Measured properties

Experiment gives PbZr0.45Ti0.55O3 (film, epitaxial film on MgO) a static permittivity of 400. Experiments find that Pb0.45Ca0.55(Fe0.5Nb0.5)0.9Sn0.1O3 (ceramic, microwave frequency) has a static permittivity of 86.7. Experiment gives CaSnO3 (ceramic) a static permittivity of 16. Experiments find that ZnSe (300 K) has a static permittivity of 9.6. Experiments find that Sr(Al0.5Ta0.5)O3 (cubic, ordered) has a static permittivity of 11.78. Experiments find that AlN (ceramic, at 145 GHz, 298 K) has a static permittivity of 8.3. Experiment gives BaO (at 600 MHz, 248 to 333 K) a static permittivity of 34. Experiments find that Ba3ZnNb2O9 (ceramic, at 11 GHz) has a static permittivity of 40. Experiment gives NaNO2 (orthorhombic, along a) a static permittivity of 6.8. Experiments find that BaTiO3 (ceramic, oxalate-process powder, sintered at 1300 C, 293 K) has a static permittivity of 3150. Experiments find that MgSO4 (orthorhombic, at 1.6 MHz) has a static permittivity of 8.2. Experiment gives BaTiO3 (P4mm, tetragonal, constant stress, [111]-poled engineered domains, 8 um domain size, along [111]) a static permittivity of 2238. Experiments find that BiFeO3 (R3c) has a static permittivity of 30. Experiments find that BaMgF4 (clamped, along b) has a static permittivity of 8. Experiments find that Al2O3 (R-3c, corundum) has a static permittivity of 10. Experiments find that BaTiO3 (tetragonal, constant strain, in the basal plane) has a static permittivity of 2000. Experiments find that CaMgSi2O6 (ceramic, diopside, microwave frequency) has a static permittivity of 7.6. Experiment gives PbS (Fm-3m, cubic) a static permittivity of 175. Experiment gives Y3AlFe4O12 (garnet) a static permittivity of 16. Experiments find that Sr3CoTa2O9 (ceramic, perovskite, microwave frequency) has a static permittivity of 23. Experiments find that S (principal axis I) has a static permittivity of 3.59. Experiments find that Al2O3 (R-3c, corundum, along c, 293 K) has a static permittivity of 11.53. Experiment gives Si3N4 (amorphous, film) a static permittivity of 6.3. Experiment gives Ge (temperature doubtful, printed as about 20 K) a static permittivity of 15.3. Experiment gives Pb0.97La0.03Zn0.1Nb0.2Zr0.37Ti0.33O3 (ceramic, perovskite, poled, hot-pressed and annealed at 1250 C, optimised Pb content about 1.5% below stoichiometry) a static permittivity of 3457. Experiment gives CaZr0.985Ti0.015O3 (ceramic, at 1.6 kHz, 96.8% dense) a static permittivity of 29. Experiments find that PbSe (Fm-3m, rock-salt, 300 K) has a static permittivity of 210. Experiments find that NaBr (table mostly at 300 K) has a static permittivity of 6.4. Experiments find that SiO2 (amorphous, vitreous silica, at 1 MHz, 293 K) has a static permittivity of 3.8. Experiment gives KNbO3 (epsilon22, clamped, along b) a static permittivity of 780. Experiment gives Ca2Ti2O6 (film, pyrochlore, approximate, 100 Hz to 10 MHz, 298 K) a static permittivity of 100. Experiments find that Pb0.94Sr0.05La0.01(Zr0.54Ti0.46)O3 (ceramic, perovskite, poled, free (constant stress), along poling axis, at 1 kHz, 97-98% dense) has a static permittivity of 1800.